Experimental results

formula, source, Curie temperature [K]
"Ni0.6Mg0.4Fe2O4 (Fd-3m, spinel)", experimental, 809
"PuAsTe (P4/nmm, ZrSiS type)", experimental, 125